Measured properties

When InSb (calorimetric) is measured, the Debye temperature is 200 K. When C (graphite, near 0 K, from T^3 law, calorimetric) is measured, the Debye temperature is 420 K. When TaS2 (1T, quenched; from T^3 term, counting one atom per mole, calorimetric) is measured, the Debye temperature is 172 K. Researchers measured NiSe2 (low-temperature limit, calorimetric) and found that its Debye temperature is 297 K.